Band-gap energy
- Cu₃YSe₃: 0.88 eV
- LaNi₄Cu: 0 eV
- Cu₂BaGeS₄: 2.49 eV
- Cu₂S (chalcocite): 1.2 eV